[lab-measured] Cr (film, thermally evaporated, 0.2 um thick): Young's modulus = 310 GPa